## RbTiOPO4 (d31)
Experimental results
second-harmonic coefficient: 3.3 pm/V

## KH2PO4 (d36)
Experimental results
second-harmonic coefficient: 0.43 pm/V

## KTiOAsO4 (at 1064 nm, d32, relative to d31)
Experimental results
second-harmonic coefficient: 5.1 pm/V

## Gd2(MoO4)3 (at 1064 nm, d32)
Experimental results
second-harmonic coefficient: 2.75 pm/V